Measured properties

Q: What Young's modulus has been measured for TiB2 (ceramic, typical polycrystalline ceramic, density 4.48 g/cm3)?
A: 522 GPa.

Task: give the experimental result for TiAl (γ, 673 K).
Answer: Young's modulus 144 GPa

Task: give the experimental result for Si3N4 (one of two listed values).
Answer: Young's modulus 310 GPa

Task: give the experimental result for LiBr (Fm-3m, polycrystal, NaCl structure, Voigt-Reuss-Hill average of single-crystal constants, 298 K).
Answer: Young's modulus 38 GPa

Q: What Young's modulus has been measured for Ni (polycrystal, cast block, average over directions)?
A: 200 GPa.

Task: give the experimental result for C (amorphous, film, amorphous carbon (a-C), vacuum arc deposited, hydrogen-free, 85-95% sp3).
Answer: Young's modulus 500 GPa

Task: give the experimental result for C (Fd-3m, diamond, natural type IIa, approximate, any direction).
Answer: Young's modulus 1050 GPa

Q: What Young's modulus has been measured for Fe (modulus in tension)?
A: 208 GPa.

Task: give the experimental result for SiC (ceramic, sintered, typical value).
Answer: Young's modulus 390 GPa

Task: give the experimental result for Cu (4.2 K).
Answer: Young's modulus 150 GPa

Task: give the experimental result for ThO2 (ceramic, extrapolated to zero porosity, 298 K).
Answer: Young's modulus 239 GPa

Q: What Young's modulus has been measured for Al (293 K)?
A: 70 GPa.

Q: What Young's modulus has been measured for Cu (film, electroplated, pyrophosphate bath)?
A: 117 GPa.

Q: What Young's modulus has been measured for Al2O3 (ceramic, 99.9% purity, 3.92 g/cm3, grain size 3 um)?
A: 386 GPa.

Q: What Young's modulus has been measured for Ni2Ti4O (reaction phase in brazed joint)?
A: 262 GPa.

Q: What Young's modulus has been measured for Al (microscale structure)?
A: 70 GPa.

Task: give the experimental result for Mo (Im-3m, bcc, 293 K).
Answer: Young's modulus 317 GPa

Q: What Young's modulus has been measured for Sc?
A: 74 GPa.

Task: give the experimental result for Al2O3 (ceramic, engineering ceramic).
Answer: Young's modulus 350 GPa

Task: give the experimental result for Cu (polycrystal, hard-drawn, commercial purity conductor, 293 K).
Answer: Young's modulus 113 GPa

Task: give the experimental result for SiC (F-43m, 3C).
Answer: Young's modulus 440 GPa

Task: give the experimental result for CdGeAs2 (chalcopyrite).
Answer: Young's modulus 76 GPa

Q: What Young's modulus has been measured for Th (298 K)?
A: 73 GPa.

Task: give the experimental result for Fe (Im-3m, α, bcc, along [100]).
Answer: Young's modulus 132 GPa

Q: What Young's modulus has been measured for Yb (β, 298 K)?
A: 24 GPa.

Task: give the experimental result for Cu (typical rounded value).
Answer: Young's modulus 120 GPa

Q: What Young's modulus has been measured for SiC (ceramic, extrapolated to zero porosity, 298 K)?
A: 480 GPa.

Q: What Young's modulus has been measured for Cd (hcp, along c)?
A: 28 GPa.

Task: give the experimental result for Zn (hcp, minimum over crystal directions).
Answer: Young's modulus 35 GPa

Q: What Young's modulus has been measured for Zr (P63/mmc, hcp)?
A: 94 GPa.

Q: What Young's modulus has been measured for Pt (approximate, sample dependent)?
A: 167 GPa.

Q: What Young's modulus has been measured for Pr (P63/mmc, hexagonal (A3))?
A: 35 GPa.